Reported measurements

Experiment gives LaMnO3.025 (polycrystal, orthorhombic perovskite, ferromagnetic component only, canted structure; cation-deficient, for Mn, 1.5 K) an ordered moment of 1.48 μB.
Experiments find that NdMnO3 (powder, orthorhombic perovskite, ferromagnetic Nd component, for Nd, along c, 2 K) has an ordered moment of 1.5 μB.